Laboratory data

- AgCl (polaron mass): electron mass (lab-measured) 0.431 m_e
- GaAs (F-43m, zincblende, Gamma valley, 300 K): electron mass (lab-measured) 0.067 m_e